Al (tube material) by measurement -> thermal conductivity 222 W/(m K)
Pb20Ge22Se58 (amorphous, 298 K) by measurement -> thermal conductivity 0.364 W/(m K)
Ir by measurement -> thermal conductivity 142 W/(m K)
W (600 K) by measurement -> thermal conductivity 140 W/(m K)
Bi2Te2.7Se0.3 (film, n-type, nanocrystalline, 27 nm grains, annealed at 150 C, 300 K) by measurement -> thermal conductivity 0.68 W/(m K)
SrTiO3 (cubic) by measurement -> thermal conductivity 12 W/(m K)
Cr (bcc) by measurement -> thermal conductivity 91.3 W/(m K)
Al (rounded value) by measurement -> thermal conductivity 240 W/(m K)